Values from experiment

composition	Poisson's ratio (lab-measured)
SiC (ceramic, density 3.1 g/cm3)	0.24
Mn3Al2Si3O12 (Ia-3d, garnet, Hill average from single-crystal constants, 298 K)	0.274
U0.85Pu0.15N (Fm-3m, polycrystal, NaCl type, adiabatic, 298 K)	0.27
Ag (Fm-3m, fcc, 298 K)	0.37
TlCl (Pm-3m, CsCl type, Hill average from single-crystal constants, 300 K)	0.33
Sb (R-3m, A7)	0.251
Ni80P20 (amorphous, film, nu31, axis 3 = growth direction, electroless film, 303 K)	0.14
Li (Im-3m, β (bcc, A2))	0.359
B	0.2
MnO (Fm-3m, rock salt, Hill average of single-crystal constants, 280 K)	0.302
SiO2 (amorphous, silica glass, 293 K)	0.17
Tc (P63/mmc, hcp)	0.31
NaCl	0.26
Y3Al5O12 (Nd-doped)	0.25
Mg10Si3O14(OH)4 (superhydrous B, Hill average of single-crystal elastic constants)	0.24
SiC (ceramic, solid-state-sintered)	0.17
KCl (isotropic-solid value)	0.25
Cu (99.9% purity, 293 K)	0.35
Au (hard drawn)	0.42
ZrB2 (P6/mmm, AlB2 type)	0.15
Ca5(PO4)3(OH) (P63/m, hydroxyapatite)	0.3
Ti (P63/mmc, hcp)	0.321
Fe (Im-3m, bcc)	0.31
Gd3Sc2Ga3O12	0.28
CaMgSi2O6 (diopside, average over crystal directions, 298 K)	0.26
W (fibre, 50-500 um diameter)	0.28
ZnO (P63mc, wurtzite, Voigt average from measured single-crystal stiffnesses)	0.356
Au (cast)	0.422
PbTe (polycrystal, cubic, polycrystal average from single-crystal data, 293 K)	0.27
Cu (approximate, includes dilute alloys, 298 K)	0.34
Bi0.5Sb1.5Te3 (zone melted, textured, along normal to zone-melting direction)	0.36
SrF2 (cubic)	0.25